- YPrFe17 (R-3m, rhombohedral Th2Zn17 type): Curie temperature (experimental) 290 K
- HoN (Fm-3m, NaCl type): Curie temperature (experimental) 13 K
- La0.7K0.3SrMn2O5 (Pnma, ceramic, brownmillerite, orthorhombic Pnma, oxygen content 5+delta): Curie temperature (experimental) 350 K
- La0.65Ba0.3Ag0.05MnO3: Curie temperature (experimental) 300 K